Experimental results

According to lab measurements, Ca0.4Fe1.6Si2O6 (pyroxene, Fe2+ at M1, 3Fe neighbours, synthetic, for Fe, 298 K) has a quadrupole splitting of 2.783 mm/s.
In the laboratory, SnO (amorphous, film, as-deposited, film also contains SnO2 and Sn, for Sn, 295 K) shows a quadrupole splitting of 1.87 mm/s.
According to lab measurements, Mg0.676Fe0.521Al1.773Ti0.018O4 (Fd-3m, spinel, Fe3+, smaller-area doublet, for Fe, 150 K) has a quadrupole splitting of 0.49 mm/s.
According to lab measurements, TeI4 (for Te) has a quadrupole splitting of 3.5 mm/s.
In the laboratory, CsFeF3 (site with smaller splitting, for Fe, 298 K) shows a quadrupole splitting of 0.47 mm/s.
According to lab measurements, FeOOH (akaganéite (β), inner of two doublets, synthetic, halide-containing, for Fe, 298 K) has a quadrupole splitting of 0.55 mm/s.
In the laboratory, Ir(NH3)6I3 (for Ir) shows a quadrupole splitting of 0.14 mm/s.
In the laboratory, Fe8(OH)16CO3 (green rust GR1, Fe(II) doublet D2, for Fe, 78 K) shows a quadrupole splitting of 2.55 mm/s.